Values from experiment

Researchers measured InN (cleaved heterojunction, with GaN) and found that its size of the valence band offset is 0.78 eV. When Al2O3 (film on (-201) Ga2O3, with Ga2O3) is measured, the size of the valence band offset is 0.48 eV. Researchers measured ZnO (film, sputtered ZnO, with GaN, GaN's edge is higher) and found that its size of the valence band offset is 0.5 eV. Researchers measured Si (strained Si on Ge(001), with Ge) and found that its size of the valence band offset is 0.22 eV. Researchers measured In0.52Al0.48As (near 0 K, type II, with InP, In0.52Al0.48As's edge is higher) and found that its size of the valence band offset is 0.164 eV. Researchers measured In0.52Al0.48As (with In0.53Ga0.47As, In0.53Ga0.47As's edge is higher, 298 K) and found that its size of the valence band offset is 0.21 eV. When InP ((001) face, with SrF2) is measured, the size of the valence band offset is 6.4 eV. Researchers measured GaN (film, wurtzite, GaN grown on AlN, strained, with AlN) and found that its size of the valence band offset is 0.6 eV.